Q: What unit cell has been measured for Cu2MnSiS4 (orthorhombic)?
A: b = 6.446 Å.

Task: give the experimental result for RbHf2(PO4)3 (hexagonal axes).
Answer: unit cell a = 8.63 Å, c = 24.34 Å

Task: give the experimental result for In (bct, 293 K).
Answer: unit cell a = 3.251 Å, c = 4.947 Å

Task: give the experimental result for Ho2Ru2O7 (Fd-3m, pyrochlore).
Answer: unit cell a = 10.15 Å

Q: What unit cell has been measured for BaSiO3 (orthorhombic)?
A: a = 4.583 Å.

Task: give the experimental result for KLiSO4 (H1_4).
Answer: unit cell a = 5.14 Å, c = 8.62 Å

Task: give the experimental result for GdCo2.9Ga2.1 (HoNi2.6Ga2.4 type).
Answer: unit cell a = 8.844 Å, c = 4.083 Å

Task: give the experimental result for H0.7Ti1.825O4(H2O) (powder, lepidocrocite-related layer structure, body-centered orthorhombic, about 98% of Cs exchanged by acid).
Answer: unit cell a = 3.783 Å, b = 18.735 Å, c = 2.978 Å

Task: give the experimental result for K2Si4O9 (high-pressure phase K2SiSi3O9).
Answer: unit cell a = 6.612 Å, c = 9.51 Å

Q: What unit cell has been measured for ScOF (monoclinic (baddeleyite))?
A: a = 5.167 Å, b = 5.147 Å, c = 5.247 Å.

Task: give the experimental result for SiO2 (P42/mnm, stishovite, quenched from high pressure).
Answer: unit cell a = 4.173 Å, c = 2.672 Å

Task: give the experimental result for NiSe (P63/mmc, powder, NiAs type (β)).
Answer: unit cell a = 3.67 Å, c = 5.34 Å